Values from experiment

[measured] ZnS (P63mc, wurtzite, adiabatic, 298 K): elastic constant C12 = 58.5 GPa
[measured] CsBr (573 K): elastic constant C12 = 7.35 GPa